formula & method & static permittivity \\
\hline
Si (77 K) & experiment & 12 \\
LiTaO3 (high-frequency (electrical signal, not optical) value) & experiment & 43 \\
CaZrO3 (Pnma, ceramic, orthorhombic perovskite, microwave frequency) & experiment & 35 \\
PbZr0.4Ti0.6O3 (film, at 1 kHz, random orientation) & experiment & 715 \\
Ba0.917Ca0.083TiO3 (ceramic, poled, free (constant stress), perpendicular to poling axis, in the basal plane, 298 K) & experiment & 1300 \\
BaTiO3 (film, at 1 GHz, approximate, epitaxial (100) film on LaAlO3) & experiment & 400 \\
PbZr0.52Ti0.48O3 (film, sputtered film, 520 nm thick) & experiment & 610 \\
Bi1.5ZnNb1.5O7 (Fd-3m, cubic pyrochlore (α-BZN), at 100 kHz) & experiment & 145 \\